Values from experiment

In the laboratory, Ge (273 to 373 K) shows a linear thermal expansion coefficient of 5.6 10⁻⁶/K. In the laboratory, S (rhombic, 293 K) shows a linear thermal expansion coefficient of 74 10⁻⁶/K.